Values from experiment

composition, source, magnetic order
"HoFeAl (P63/mmc, MgZn2 type)", experimental, ferromagnetic
Yb2O2Se (P-3m1), experimental, antiferromagnetic
Ni3Pt, experimental, ferromagnetic
Cr1.95Fe0.05Al, experimental, antiferromagnetic
"GdBa2Cu3O7 (rare-earth sublattice, for Gd)", experimental, antiferromagnetic
"CePtSn (orthorhombic, CeNiSn type)", experimental, antiferromagnetic
"La0.85Ca0.15MnO3 (canted, ferromagnetic above 10 kOe)", experimental, antiferromagnetic
Ni3Fe (fcc), experimental, ferromagnetic